composition	superconducting temperature (experimental) [K]
Hf0.5Zr0.5V2	10
Nb0.1V0.5Ti0.4 (Im-3m, β (bcc))	7.1
ZrN (film)	10
Nb0.495N0.505 (Fm-3m, film, B1 (NaCl type))	16
Tl2Ba2CaCu2O8 (approximate value)	108
PrRu4Sb12	1.1
AlLa3	5.6
Ta22Nb24Hf21Zr23Ti10 (bcc, arc melted, nominal composition)	6.2
LaFeAsO0.89F0.11 (approximate maximum of the F-doping series)	28
In0.11WO3 (onset, approximate, etched sample)	3.8
Bi2Sr2Ca2Cu3O10 (ceramic, 2223, zero resistance, Pb partly substituted for Bi)	106
ThOs3B2 (orthorhombic)	3
La	5
Pb0.60Tl0.20Bi0.20	7.3
Cr72Ru28 (Pm-3n, A15)	3.4
HoBa2Cu3O6.8 (ceramic, midpoint of resistive transition)	92